Experimental results

Task: give the experimental result for Cu (catalyst, initial heat, probably non-selective adsorption, for O2, 273 to 293 K).
Answer: heat of adsorption 80 kcal/mol

Q: What heat of adsorption has been measured for NiO (outgassed catalyst surface, for isopropanol, 298 K)?
A: 16 kcal/mol.

Q: What heat of adsorption has been measured for C (powder, graphite, graphitized carbon black (Sterling MT), low coverage, for n-propylbenzene, 435 K)?
A: 14 kcal/mol.

Task: give the experimental result for Mo (film, initial value, for CO, 273 K).
Answer: heat of adsorption 74 kcal/mol

Q: What heat of adsorption has been measured for Rh (film, initial value, for CO, 273 K)?
A: 46 kcal/mol.

Task: give the experimental result for Pt (catalyst, differential heat constant with coverage, for H2, 273 to 293 K).
Answer: heat of adsorption 16 kcal/mol

Q: What heat of adsorption has been measured for Ni ((110) face, isosteric, constant up to coverage 0.6, for CO)?
A: 30 kcal/mol.

Task: give the experimental result for Ni (film, chemisorption, low coverage, for O2, 298 K).
Answer: heat of adsorption 130 kcal/mol

Q: What heat of adsorption has been measured for Cu2O (initial heat, reduced surface, for CO, 298 K)?
A: 28 kcal/mol.

Q: What heat of adsorption has been measured for MnCl2 (zero surface coverage, for toluene, 382 to 401 K)?
A: 13 kcal/mol.

Task: give the experimental result for GaAs (low coverage, below about 0.2 monolayer, for Cs).
Answer: heat of adsorption 60 kcal/mol

Task: give the experimental result for Mo (film, evaporated film, initial heat, for O2, 298 K).
Answer: heat of adsorption 172 kcal/mol

Task: give the experimental result for Mo (physisorption, approximate value, for Xe).
Answer: heat of adsorption 8 kcal/mol

Task: give the experimental result for W ((111) face, low coverage, dissociative adsorption, for H2).
Answer: heat of adsorption 37 kcal/mol

Q: What heat of adsorption has been measured for W ((111) face, desorption activation energy, weakly bound, for Xe)?
A: 9.3 kcal/mol.

Task: give the experimental result for Zr (film, initial heat, for CO, 273 K).
Answer: heat of adsorption 150 kcal/mol